When Bi2Se3 (R-3m, rhombohedral) is measured, the electron mobility is 1407 cm²/(V s). Researchers measured CdTe (3.7e+16 carriers per cm³, n-type, In-diffused under Cd vapor, 300 K) and found that its electron mobility is 360 cm²/(V s). When SiC (R3m, 1.6e+17 carriers per cm³, 15R, n-type) is measured, the electron mobility is 382 cm²/(V s). When AgCl (drift and Hall values agree, 298 K) is measured, the electron mobility is 50 cm²/(V s). Researchers measured GaAs (300 K) and found that its electron mobility is 9700 cm²/(V s). Researchers measured Mg2Si0.8Sn0.2 (polycrystal, 1.7e+20 carriers per cm³, n-type, Sb-doped, Mg excess, 298 K) and found that its electron mobility is 77.2 cm²/(V s). Researchers measured ZnO (melt-grown, n-type, Hall, 100 K) and found that its electron mobility is 430 cm²/(V s). When SiC (4H) is measured, the electron mobility is 1000 cm²/(V s). Researchers measured GaP (F-43m, zincblende, 300 K) and found that its electron mobility is 250 cm²/(V s). Researchers measured KCl (77 K) and found that its electron mobility is 100 cm²/(V s). Researchers measured Pb0.94Eu0.06Se (film, 1.2e+19 carriers per cm³, n-type, Bi doped, epilayer on BaF2, Hall coefficient at 1 T, Hall, 77.4 K) and found that its electron mobility is 830 cm²/(V s). Researchers measured GaAs (film, 4.3e+14 carriers per cm³, 4.25 um thick layer, Hall, 70 K) and found that its electron mobility is 62000 cm²/(V s).